Experimental results

Ho6NiSi2S14 (hexagonal, from X-ray lattice parameters) by measurement -> density 5.5448 g/cm³
GeSe2.3 (amorphous, 293 K) by measurement -> density 4.34 g/cm³
UO2(NO3)2(H2O)6 (orthorhombic) by measurement -> density 2.81 g/cm³
Fe2SiO4 (Fd-3m, γ, spinel type, X-ray density) by measurement -> density 4.848 g/cm³
Ca3Fe2(SiO4)3 (Ia-3d, garnet (andradite), natural mineral, specific gravity) by measurement -> density 3.75 g/cm³
Sb (specific gravity of solid metal) by measurement -> density 6.7 g/cm³
Cu10Bi12S23 (C2/m, cuprobismutite, X-ray density) by measurement -> density 6.24 g/cm³
(NH4)3Ga2(PO4)3 (monoclinic, calculated from X-ray cell) by measurement -> density 2.73 g/cm³
SiC (ceramic) by measurement -> density 3.214 g/cm³
CsBa2SnS4Cl (β, tetragonal, calculated from X-ray cell) by measurement -> density 4.438 g/cm³
Cs4PdAu2Cl12 (cubic) by measurement -> density 4.21 g/cm³
Lu2SiO5 (Ce-doped scintillator (LSO)) by measurement -> density 7.35 g/cm³
YSi by measurement -> density 4.53 g/cm³
CoSO4 (orthorhombic, 298 K) by measurement -> density 3.71 g/cm³
MnF3(H2O)3 (R-3, powder, NiSnCl6(H2O)6 (I6_1) type, X-ray density) by measurement -> density 2.114 g/cm³
BaSO4 (293 K) by measurement -> density 4.499 g/cm³